| composition | reflectance [%], lab-measured |
|---|---|
| Pb3Bi2S6 (at 405 nm, xilingolite, R1, lower of two polarised values) | 43 |